{"formula": "CuInS2 (I-42d, chalcopyrite)", "source": "measured", "hole mobility [cm²/(V s)]": 15}
{"formula": "In0.53Ga0.47As", "source": "measured", "hole mobility [cm²/(V s)]": 100}